PbCl2 (at 52000 nm, residual-ray band) | measured | reflectance 23.3 %
MnS (Fm-3m, at 546 nm, alabandite, in air, natural mineral) | measured | reflectance 22.8 %
Mo (at 619.9 nm) | measured | reflectance 57.1 %
Cu7Te5 (at 400 nm, rickardite, R1 polarisation) | measured | reflectance 29.4 %
RhNiAs (P4/nmm, at 470 nm, zaccariniite, Cu2Sb type, R2, synthetic) | measured | reflectance 53.3 %
FeS2 (Pa-3, at 589 nm, pyrite) | measured | reflectance 53.5 %
Ni3S4 (at 589 nm, polydymite) | measured | reflectance 47.3 %
Cu3SnS4 (I-42m, at 580 nm, kuramite, polished section, natural mineral with minor Fe and Zn) | measured | reflectance 26.7 %